Laboratory data

| formula | heat capacity [J/(mol K)], lab-measured |
|---|---|
| CaFe2O4 (298 K) | 154 |
| Hg2Br2 (298 K) | 105 |
| SrO (cubic, 293 K) | 42 |
| NaAlSi3O8 (low albite, 298 K) | 205 |
| SnCl2 (298 K) | 79 |
| CaCl2 (Pnnm, orthorhombic C35, 298 K) | 73 |
| Re (mean over the range, 273 to 373 K) | 26 |
| Ho (298 K) | 27 |